MgYb2S4 (Fd-3m, spinel) was studied experimentally, and its unit cell equals a = 10.957 Å.